Values from experiment

Q: What electron mobility has been measured for SiC (R3m, 15R, n-type, N-doped, annealed at 2300 C, 300 K)?
A: 500 cm²/(V s).

Task: give the experimental result for Cu (from Hall constant and resistivity, Hall).
Answer: electron mobility 39 cm²/(V s)

Task: give the experimental result for Ge (lightly doped, 300 K).
Answer: electron mobility 3900 cm²/(V s)

Q: What electron mobility has been measured for GaAs (F-43m, zincblende, low doping, about 1e15 cm-3, 298 K)?
A: 8500 cm²/(V s).

Task: give the experimental result for ZnO (film, 2.5e+20 carriers per cm³, B-doped, rf sputtered at 90 C, Hall).
Answer: electron mobility 39 cm²/(V s)

Task: give the experimental result for GaAs (undoped semi-insulating, seed end of crystal, lowered by defects, Hall, 298 K).
Answer: electron mobility 4800 cm²/(V s)

Q: What electron mobility has been measured for SnO2 (high-conductivity CVT-grown sample, approximate maximum, Hall, 200 K)?
A: 200 cm²/(V s).

Q: What electron mobility has been measured for Cd2PbO4 (amorphous)?
A: 10 cm²/(V s).

Task: give the experimental result for SnO2 (film, 2.7e+20 carriers per cm³, commercial transparent conducting film on glass, heavily doped).
Answer: electron mobility 29.8 cm²/(V s)

Task: give the experimental result for Pb0.82Sn0.18Te (film, 5.1e+16 carriers per cm³, n-type, on mica, Cd-diffused, Hall, 77 K).
Answer: electron mobility 16200 cm²/(V s)

Task: give the experimental result for CdSe (zincblende and wurtzite not distinguished, 300 K).
Answer: electron mobility 650 cm²/(V s)

Q: What electron mobility has been measured for Ge (Hall, 300 K)?
A: 3300 cm²/(V s).